[measured] Co3O4 (298 K): heat capacity = 123 J/(mol K)
[measured] GdVO4 (I41/amd, zircon type, Nd-doped, 330 K): heat capacity = 136 J/(mol K)